Another example is ZrS3, with a bandgap of 2.1 eV. Ru2Zr has a bandgap of 0 eV. It is a metal.